formula, source, cohesive energy [kJ/mol]
"Be (enthalpy of atomisation at 298 K, not 0 K, 298 K)", lab-measured, 324
"Ba (bcc, atomisation enthalpy at 298 K, 298 K)", lab-measured, 174.6
Ti (enthalpy of atomisation), lab-measured, 470
"W (sublimation enthalpy to atomic gas at 298 K, 298 K)", lab-measured, 849
"Tm (enthalpy of formation of the atomic gas at 298 K, 298.15 K)", lab-measured, 232.2
Ca (atomisation enthalpy), lab-measured, 178
"Cd (standard enthalpy of atomization at 25 C, most stable form, 298 K)", lab-measured, 113
"Rb (standard enthalpy of atomization, not 0 K)", lab-measured, 82